Experiments find that GaAs has a transverse speed of sound of 3.01 km/s.
Experiment gives CaSO4 (anhydrite) a transverse speed of sound of 3.13 km/s.
Experiment gives Mg0.75Fe0.25Al2O4 (Fd-3m, spinel, Hill average from single-crystal constants) a transverse speed of sound of 5.018 km/s.
Experiments find that MgSiO3 (perovskite, 298 K) has a transverse speed of sound of 6.69 km/s.
Experiments find that V (polarised along [1-10], along [110], 293 K) has a transverse speed of sound of 3.011 km/s.
Experiments find that SiO2 (amorphous) has a transverse speed of sound of 3.65 km/s.
Experiment gives K (along [111], 190 K) a transverse speed of sound of 1.13 km/s.
Experiment gives NaAlSi2O6 (C2/c, pyroxene (jadeite)) a transverse speed of sound of 5.03 km/s.
Experiments find that BaO (along [111], 293 K) has a transverse speed of sound of 2.57 km/s.
Experiment gives GaSb (F-43m, zincblende, along [100]) a transverse speed of sound of 2.77 km/s.
Experiment gives LiNbO3 (particle motion along x1, along c) a transverse speed of sound of 3.59 km/s.
Experiments find that CaCO3 (calcite, isotropic average) has a transverse speed of sound of 3.44 km/s.
Experiment gives Cr a transverse speed of sound of 4.01 km/s.
Experiment gives Ge (along [110], 77 K) a transverse speed of sound of 3.5736 km/s.
Experiments find that NaF (Fm-3m, polycrystal, NaCl structure, derived from elastic constants and density, VRH average) has a transverse speed of sound of 3.323 km/s.
Experiments find that Mg65Cu25Gd10 (amorphous) has a transverse speed of sound of 2.254 km/s.
Experiment gives CdSnAs2 a transverse speed of sound of 2.06 km/s.
Experiments find that Cu0.706Zn0.294 (70/30 brass, isotropic) has a transverse speed of sound of 2.1 km/s.
Experiment gives LiH (polycrystal, 6Li isotope, 298 K) a transverse speed of sound of 7.18 km/s.
Experiments find that Cu (slow mode, rho v^2 = (C11-C12)/2, along [110]) has a transverse speed of sound of 1.69 km/s.
Experiment gives V (293 K) a transverse speed of sound of 2.76 km/s.
Experiment gives Mg2SnO4 (Fd-3m, polycrystal, spinel) a transverse speed of sound of 3.91 km/s.
Experiments find that MgAl7O11.5 (Fd-3m, polycrystal, spinel, Hill average from single-crystal data) has a transverse speed of sound of 5.66 km/s.
Experiments find that KAlSi3O8 (orthoclase, fastest shear wave, along [011]) has a transverse speed of sound of 4.45 km/s.